{"formula": "Na2HPO4(H2O)7 (at 589 nm, monoclinic, greatest principal value)", "source": "measured", "refractive index": 1.4526}
{"formula": "CaSiO3 (P21/c, at 589 nm, wollastonite-2M (parawollastonite), natural near-ideal sample, greatest principal value)", "source": "measured", "refractive index": 1.631}
{"formula": "CoCl2(H2O)2 (at 589 nm, least principal value)", "source": "measured", "refractive index": 1.626}
{"formula": "Al (at 365 nm)", "source": "measured", "refractive index": 0.407}
{"formula": "CaTiO3 (at 589 nm, perovskite, middle principal value)", "source": "measured", "refractive index": 2.34}
{"formula": "Ca2SiO4 (at 589 nm, α', least principal value)", "source": "measured", "refractive index": 1.713}
{"formula": "ZnS (at 400 nm, β)", "source": "measured", "refractive index": 2.52}
{"formula": "LuAlO3 (Pnma, perovskite, average index, Ce-doped)", "source": "measured", "refractive index": 1.94}
{"formula": "Mg2B2O5 (at 589 nm, middle principal value)", "source": "measured", "refractive index": 1.66}
{"formula": "CaHPO4(H2O)2 (at 589 nm, monoclinic, least principal value)", "source": "measured", "refractive index": 1.539}
{"formula": "CsI (at 10000 nm, 80 K)", "source": "measured", "refractive index": 1.7566}
{"formula": "BaAl2Si3O10(H2O)4 (P-421m, at 589 nm, edingtonite, tetragonal, natural mineral, Old Kilpatrick, minor Ca, Na, K, least principal value)", "source": "measured", "refractive index": 1.542}
{"formula": "Al2(SO4)3(H2O)12 (at 589 nm, middle principal value)", "source": "measured", "refractive index": 1.484}
{"formula": "Si (wavelength not stated; infrared window material)", "source": "measured", "refractive index": 3.4}
{"formula": "Ta2O5 (amorphous, film, at 1064 nm, ion beam sputtered, DIBS coater)", "source": "measured", "refractive index": 2.014}
{"formula": "Ba2NaNb5O15 (at 632.8 nm, orthorhombic, middle principal value, 303 K)", "source": "measured", "refractive index": 2.324}
{"formula": "PbF2 (at 644 nm, 291.65 K)", "source": "measured", "refractive index": 1.7599}
{"formula": "PbB4O7 (Pmn21, at 589 nm, higher of two listed indices)", "source": "measured", "refractive index": 1.935}
{"formula": "BeF2 (at 589 nm, coesite type)", "source": "measured", "refractive index": 1.345}
{"formula": "NH4Gd(SO4)2 (at 589 nm, middle principal value)", "source": "measured", "refractive index": 1.62}
{"formula": "Ba0.67Sr0.33Nb2O6 (at 532.1 nm, in the basal plane)", "source": "measured", "refractive index": 2.357}
{"formula": "LiB3O5 (at 532 nm, along c)", "source": "measured", "refractive index": 1.6064}
{"formula": "Ca3Cr2(SiO4)3 (Ia-3d, at 589 nm, uvarovite garnet, end-member value)", "source": "measured", "refractive index": 1.863}
{"formula": "Ca8H2(PO4)6(H2O)5 (at 589 nm, octacalcium phosphate, triclinic, greatest principal value)", "source": "measured", "refractive index": 1.585}